formula	unit cell (measured)
K4Ge2Se6 (triclinic)	a = 8.564 Å, b = 7.442 Å, c = 6.892 Å
Ni10P3Sn (P-3m1)	a = 7.674 Å, c = 9.621 Å
Lu2S3 (Sb2S3 type)	a = 10.411 Å, b = 3.773 Å, c = 10.32 Å
Ca2Ni7 (R-3m, Gd2Co7 type)	a = 5.009 Å, c = 36.06 Å
Li2CsC60 (polycrystal)	a = 14.12 Å
Ni3C (R-3c, trigonal)	a = 4.583 Å, c = 12.99 Å
CuInVO5 (powder, 298 K)	a = 8.776 Å, b = 6.158 Å, c = 15.268 Å
Cr0.65Mn0.35Te (P63/mmc, NiAs type, quenched from 1000 C, single-phase by X-rays)	a = 4.08 Å, c = 6.39 Å
Tl3Rh(NO2)6 (J2_1 or related)	a = 10.93 Å
ZnTe(N2H4)2 (α)	a = 7.216 Å, b = 11.544 Å, c = 7.391 Å
Cs4(SeO4)(HSeO4)2(H3AsO4)	a = 5.973 Å, b = 13.691 Å, c = 11.91 Å
ZrRh3 (Pm-3m, Cu3Au-type, zirconium-rich limit of homogeneity range)	a = 3.928 Å